Experimental results

NdFe10Cr2 (I4/mmm, ThMn12 type) by measurement -> unit cell a = 8.53 Å, c = 4.77 Å
Ga (α, average of two determinations, 298 K) by measurement -> unit cell a = 4.52 Å, b = 7.66 Å, c = 4.53 Å